Values from experiment

## FeGe (C2/m, monoclinic (CoGe type), 4i site, for Fe, 20 K)
Lab-measured results
quadrupole splitting: 0.09 mm/s